Reported measurements

| compound | density [g/cm³], measured |
|---|---|
| Zr(SO4)2(H2O)4 (Fddd) | 2.9 |
| Ca2SiO4 (γ (lime olivine), 298 K) | 2.9 |
| Ca10(PO4)6Cl2 (chlorapatite) | 3.2 |
| Ba2Al2(OH)10 (P-1, X-ray density) | 3.7 |
| Li3AsO4 (orthorhombic, 288 K) | 3.1 |
| Mn3Si (low temperature form) | 6.7 |
| Al2(PO4)(SO4)(OH)(H2O)9 (sanjuanite, monoclinic) | 1.9 |
| BaSO4 (barite) | 4.4 |